Values from experiment

When Na2Si2O5 is measured, the melting point is 878 °C.

When CdCe2S4 (I-43d, Th3P4 type) is measured, the melting point is 1630 °C.

Researchers measured AgGaGe5Se12 (orthorhombic γ-phase) and found that its melting point is 707 °C.

Researchers measured Al(NO3)3(H2O)8 and found that its melting point is 89 °C.

When BaFeF5 (congruent) is measured, the melting point is 825 °C.

When Fe (polycrystal, commercially pure ingot iron, about 99.9%) is measured, the melting point is 1540 °C.

When La0.18Y1.82O3 (ceramic, cubic) is measured, the melting point is 2460 °C.

When Re (close-packed hexagonal) is measured, the melting point is 3180 °C.

When Ga2O3 (C2/m, β) is measured, the melting point is 1800 °C.

Researchers measured NaH and found that its melting point is 638 °C.

When NbC (cubic) is measured, the melting point is 3500 °C.

When AlHI2 is measured, the melting point is 80 °C.

Researchers measured Cu2O (cubic C3) and found that its melting point is 1230 °C.

Researchers measured ICl (β, metastable form) and found that its melting point is 14 °C.

Researchers measured InBr2 and found that its melting point is 240 °C.

When ZnO (zincite) is measured, the melting point is 1970 °C.